| compound | resistivity [μΩ cm], measured |
|---|---|
| CeN (cubic) | 30 |
| NbC (Fm-3m, B1 (rock salt)) | 35 |
| LaNiO3 (film, 20 nm film on LSAT, 299 K) | 400 |
| Ag (residual resistivity subtracted, 100 K) | 0.42 |
| Ag (fcc, ideal (bulk) value) | 1.6 |
| Co (α, hcp, 293 K) | 6.25 |
| U (polycrystal, α, 99.86% pure, rolled strip annealed at 800 °C then 8 h at 600 °C, 293 K) | 29.7 |
| Sr (400 K) | 17.8 |
| Cu0.89Al0.11 (polycrystal, 350 K) | 10.2 |
| Au0.6837Pd0.3163 (300 K) | 12.99 |
| Al (polycrystal, 900 K) | 10.18 |
| Au (ideally pure, 80 K) | 0.46 |
| Cr0.972Fe0.028 (approximate value, along [100], 293 K) | 32 |
| Ga (principal value rho11, along Z1, 298 K) | 55.5 |
| Cd (P63/mmc, hcp, in the basal plane, 298 K) | 6.54 |
| Pb (ideal pure strain-free limit, residual resistivity subtracted, 273 K) | 19.28 |
| Ag (99.9% Ag foil, 298 K) | 1.59 |
| Al77.5Mn22.5 (quasicrystal, 300 K) | 880 |
| Mg3Bi2 | 132 |
| Mo (polycrystal, conductivity, >99% pure, annealed, 298 K) | 5.21 |
| Cu0.7Zn0.3 (30% Zn, 300 K) | 7.2 |
| Fe0.51Ni0.49 (nominal 50% Ni alloy) | 45 |
| Gd | 140.5 |
| U (α, ±5%, along [010], 273 K) | 25.5 |